Experimental results

[lab-measured] Zn(AsO3OH)(H2O) (P-1, at 589 nm, koritnigite, greatest principal value): refractive index = 1.693
[lab-measured] CaMoO4 (long-wavelength electronic limit n_inf, extrapolated, in the basal plane): refractive index = 1.945
[lab-measured] Fe2AsO4SO4(OH)(H2O)5 (at 589 nm, sarmientite, greatest principal value): refractive index = 1.698
[lab-measured] BeO (at 589 nm, along c): refractive index = 1.732
[lab-measured] Cu2(OH)3Cl (at 589 nm, botallackite, least principal value): refractive index = 1.775
[lab-measured] LiCl (Fm-3m, rocksalt): refractive index = 1.66
[lab-measured] C (at 250 nm, diamond): refractive index = 2.62
[lab-measured] KBr (at 486 nm): refractive index = 1.572
[lab-measured] CuSiF6(H2O)6 (R-3, at 589 nm, trigonal, in the basal plane): refractive index = 1.4092
[lab-measured] HgS (cinnabar, greatest principal value): refractive index = 3.256
[lab-measured] LiB3O5 (at 1060 nm, least principal value, 298 K): refractive index = 1.5649
[lab-measured] TiO2 (P42/mnm, at 589 nm, rutile, synthetic, greatest principal value): refractive index = 2.9